Laboratory data

Al3Dy (P63/mmc, Ni3Ti type) by measurement -> unit cell a = 6.095 Å, c = 9.531 Å
CeSi2 (I41/amd, ThSi2 type) by measurement -> unit cell c = 13.9 Å
UGa5Ni (P4/mmm, HoGa5Co type) by measurement -> unit cell a = 4.237 Å, c = 6.785 Å
Ga2S3 (γ, monoclinic) by measurement -> unit cell b = 6.411 Å, c = 7.038 Å
LuAlZn7O10 (R-3m, (1,7)-type) by measurement -> unit cell a = 3.288 Å, c = 71.54 Å
TiAs (P63/mmc, α, TiAs type, 298 K) by measurement -> unit cell a = 3.642 Å, c = 12.064 Å
Nb0.67N0.33 (β, hexagonal) by measurement -> unit cell a = 3.048 Å, c = 4.995 Å
Na2MgB3P2O11(OH)(H2O)0.67 (hexagonal) by measurement -> unit cell a = 11.771 Å, c = 12.1 Å
AmBr3 by measurement -> unit cell a = 12.66 Å, b = 4.064 Å, c = 9.124 Å
Yb2Si2O7 (P41212, tetragonal, P41212) by measurement -> unit cell a = 6.574 Å, c = 11.98 Å
(SnSe)1.143VSe2 (film, misfit layer) by measurement -> unit cell c = 12.03 Å
Cu5U (cF24) by measurement -> unit cell a = 7.02 Å
CuY (Pm-3m, CsCl type, 298 K) by measurement -> unit cell a = 3.476 Å
Cu0.2Co0.8Fe1.8Al0.2O4 (Fd-3m, polycrystal, spinel, 298 K) by measurement -> unit cell a = 8.36 Å
K2AgBi(NO2)6 (J2_1 or related structure) by measurement -> unit cell a = 10.95 Å
Mn3ZnC (Pm-3m, perovskite) by measurement -> unit cell a = 3.93 Å